Measured properties

Cu (hard-drawn, 293 K) | experimental | resistivity 1.77 μΩ cm
Pt (thermocouple-grade wire) | experimental | resistivity 10 μΩ cm
Ti (1000 K) | experimental | resistivity 156 μΩ cm
Pt0.730Ni0.270 | experimental | resistivity 29.8 μΩ cm
SrRuO3 (298 K) | experimental | resistivity 340 μΩ cm
MnAl6 (293 K) | experimental | resistivity 63 μΩ cm
Gd (293 K) | experimental | resistivity 134 μΩ cm
U (base-centred orthorhombic, 293 K) | experimental | resistivity 30 μΩ cm
Pt0.861Cu0.139 (disordered solid solution) | experimental | resistivity 37.8 μΩ cm
MoSi2 (tetragonal, approximate) | experimental | resistivity 15 μΩ cm
Mo (bcc) | experimental | resistivity 5.26 μΩ cm
Mn0.05Ti0.95O (Fm-3m, ceramic, NaCl type, conductivity, metallic, 298 K) | experimental | resistivity 434.8 μΩ cm
Co91Nb6Zr3 (amorphous, film) | experimental | resistivity 125 μΩ cm
VC0.88 (porous sample, corrected for porosity, 298 K) | experimental | resistivity 49.55 μΩ cm
NiSi (film, approximate, silicide formed at 350-750 C) | experimental | resistivity 14 μΩ cm
Pt0.903Ni0.062Cr0.035 (solid-solution alloy, composition converted from wt%) | experimental | resistivity 29 μΩ cm